Bi0.85Ca0.15Ti0.25625Fe0.6375Mg0.10625O3 (perovskite, 298 K) was studied experimentally, and its spontaneous polarisation equals 66 μC/cm².
BaTiO3 (not fully poled, 296 K) was studied experimentally, and its spontaneous polarisation equals 26 μC/cm².